[experimental] Cd (standard sublimation enthalpy): cohesive energy = 112 kJ/mol